- Ni0.932Si0.068: Curie temperature (measured) 117 °C
- Fe2O3 (γ (spinel)): Curie temperature (measured) 575 °C
- Fe0.36Ni0.64 (approximate, 65 wt% Ni): Curie temperature (measured) 610 °C
- Ni0.805Fe0.159Mo0.016Cr0.020 (Mo-Cr-Permalloy, converted from wt.%): Curie temperature (measured) 411 °C
- Mn0.40Ni0.10Al0.50 (Pm-3m, kappa phase (CsCl type)): Curie temperature (measured) 175 °C
- Fe3C (cementite): Curie temperature (measured) 230 °C
- Ni (fcc): Curie temperature (measured) 356 °C
- Ni0.795Fe0.180Mo0.025 (γ, 79 wt% Ni, 4 wt% Mo permalloy): Curie temperature (measured) 460 °C
- Fe5Si3 (P63/mcm, Mn5Si3 type (D8_8), approximate, metastable phase retained at room temperature): Curie temperature (measured) 90 °C
- Ni0.5Zn0.5Fe2O4 (ceramic): Curie temperature (measured) 250 °C
- BaFe12O19: Curie temperature (measured) 435 °C
- Ni0.975Be0.025 (nickel-rich solid solution, 0.4 wt% Be, after long aging at 454 C): Curie temperature (measured) 303 °C